- FeCr2O4: saturation moment per atom (lab-measured) 0.11 μB
- Co2FeSi (Heusler, 5 K): saturation moment per atom (lab-measured) 1.5 μB
- BaFe12O19 (M-type hexaferrite, saturation, extrapolated to 0 K, 0 K): saturation moment per atom (lab-measured) 0.62 μB
- DyMn2Si2 (I4/mmm, powder, ThCr2Si2 type, at 20 kOe, 4.2 K): saturation moment per atom (lab-measured) 1.3 μB
- TbFe11Ti (I4/mmm, ThMn12 type, 293 K): saturation moment per atom (lab-measured) 0.81 μB
- Ni (bulk, approximate): saturation moment per atom (lab-measured) 0.6 μB
- SmFe4As12 (polycrystal, filled skutterudite, higher-purity sample, RRR 40): saturation moment per atom (lab-measured) 0.031 μB
- Ni2Mn1.32Co0.08In0.6 (at 5 T, martensitic state, 5 K): saturation moment per atom (lab-measured) 0.46 μB
- BiMnO3 (C2/c, monoclinic perovskite): saturation moment per atom (lab-measured) 0.72 μB
- MnNiSi0.8Ge0.2 (at 21.6 kOe, 4.2 K): saturation moment per atom (lab-measured) 0.93 μB
- Ni (bulk metal): saturation moment per atom (lab-measured) 0.6 μB
- CuCr2S4 (Fd-3m, spinel, approximate value): saturation moment per atom (lab-measured) 0.71 μB